Measured properties

composition & method & unit cell \\
\hline
NaAlSi2O6(H2O) (I41/acd, analcime, tetragonal) & experiment & a = 13.729 Å, c = 13.709 Å \\
UAlFe (P-62m, Fe2P type) & experiment & a = 6.67 Å \\
Cu2HgGeS4 (high-temperature orthorhombic) & experiment & c = 6.314 Å \\
Ti4Sb (P63/mmc, Ni3Sn type (D0_19)) & experiment & a = 5.958 Å, c = 4.808 Å \\